Experimental results

Researchers measured Li (6Li tracer in Li of natural isotopic composition, for Li, 333 to 443 K) and found that its activation energy of diffusion is 0.55 eV.
Researchers measured NaCl (vacancy-pair contribution, for Na, 943 to 1043 K) and found that its activation energy of diffusion is 2.4 eV.
When Si (for Fe, 573 to 1473 K) is measured, the activation energy of diffusion is 0.68 eV.
When Nb2C (for C, 1973 to 2473 K) is measured, the activation energy of diffusion is 1.7 eV.
Researchers measured Ni (for Co, 1173 to 1523 K) and found that its activation energy of diffusion is 3 eV.
When KCl (low-temperature range, for Tl, 498 to 823 K) is measured, the activation energy of diffusion is 0.43 eV.
Researchers measured CdTe (Te-saturated (minimum Cd pressure), undoped, for Cd, 783 to 1193 K) and found that its activation energy of diffusion is 2.4 eV.
Researchers measured Ti3Al (α2, 25-35 at.% Al, for Al) and found that its activation energy of diffusion is 4.1 eV.
When Ag (fcc, for Ag) is measured, the activation energy of diffusion is 1.9 eV.
Researchers measured Ti (β, for H, 923 to 1273 K) and found that its activation energy of diffusion is 0.29 eV.
Researchers measured InSb (for Fe, 713 to 783 K) and found that its activation energy of diffusion is 0.25 eV.
Researchers measured Fe (fcc, for C) and found that its activation energy of diffusion is 1.5 eV.
Researchers measured SiO2 (amorphous, film, Sb2O5 vapour source, for Sb) and found that its activation energy of diffusion is 8.8 eV.
When SnO2 (film, chemical (ambipolar) diffusion, same value below and above 700 K, for O) is measured, the activation energy of diffusion is 0.3 eV.
When Ta (for H, 273 to 673 K) is measured, the activation energy of diffusion is 0.14 eV.
Researchers measured Fe (lattice diffusion, for P) and found that its activation energy of diffusion is 3.4 eV.